By experiment, one obtains for Fe0.9896Mn0.0104 (polycrystal, for Fe, 1263 to 1573 K) a diffusion prefactor D0 of 0.09 cm²/s. Measurements on CdTe (surface related effects, for Cu) yield a diffusion prefactor D0 of 8.2e-08 cm²/s. By experiment, one obtains for Al (for H, 753 to 913 K) a diffusion prefactor D0 of 0.005 cm²/s. By experiment, one obtains for ThN (chemical diffusion, composition average, for N, 2173 to 2673 K) a diffusion prefactor D0 of 254 cm²/s.